Th (fcc, 298 K) | experimental | resistivity 14 μΩ cm
TiSi2 (film, approximate value) | experimental | resistivity 25 μΩ cm
ThC2 (monoclinic) | experimental | resistivity 30 μΩ cm
Zr77Rh23 (amorphous, film, 300 K) | experimental | resistivity 165 μΩ cm
Ni0.732Cu0.131Fe0.118Mo0.019 (72% Ni, 14% Cu, 3% Mo) | experimental | resistivity 56 μΩ cm
Cu (electrical conductivity) | experimental | resistivity 1.6 μΩ cm
Au0.005Pd0.995 (1 wt% Au, 300 K) | experimental | resistivity 11 μΩ cm
Mg72Zn28 (amorphous, melt-spun metallic glass, 293 K) | experimental | resistivity 46 μΩ cm
Cu0.53Ni0.47 (nominal 55Cu-45Ni by weight, 297 K) | experimental | resistivity 50 μΩ cm
Sn (body-centered tetragonal, 293 K) | experimental | resistivity 11 μΩ cm
Pd0.47Cu0.53 (ordered state, composition approximate) | experimental | resistivity 4 μΩ cm
Ag0.990Pd0.010 (99 wt% Ag, 400 K) | experimental | resistivity 2.7 μΩ cm